Experimental results

Researchers measured Pd (low reliability, 293 K) and found that its Young's modulus is 121 GPa.
When Ti (commercially pure, grade 2, 673 K) is measured, the Young's modulus is 77 GPa.
When CdSe (polycrystal, 298 K) is measured, the Young's modulus is 41 GPa.
When SiC (ceramic, α, sintered) is measured, the Young's modulus is 390 GPa.
When Ge (polycrystal, isotropic aggregate, averaged from measured single-crystal elastic constants, 300 K) is measured, the Young's modulus is 131.6 GPa.
Researchers measured SiC (fiber) and found that its Young's modulus is 390 GPa.
When Co (hcp, average) is measured, the Young's modulus is 207 GPa.
Researchers measured Co (hexagonal) and found that its Young's modulus is 207 GPa.
When Eu3TaO7 is measured, the Young's modulus is 245 GPa.
Researchers measured SiC (ceramic, 1864 K) and found that its Young's modulus is 338 GPa.
When NiBe (Pm-3m, B2) is measured, the Young's modulus is 186 GPa.
Researchers measured SiC (ceramic, hot pressed, 1673 K) and found that its Young's modulus is 380 GPa.
Researchers measured Mo (from cubic elastic compliance, 1/s11, along [100]) and found that its Young's modulus is 380 GPa.
When SrO (polycrystal, cubic, 293 K) is measured, the Young's modulus is 143 GPa.
When Al2O3 (whisker, along whisker axis) is measured, the Young's modulus is 428 GPa.
Researchers measured Si3N4 (ceramic, sintered) and found that its Young's modulus is 304 GPa.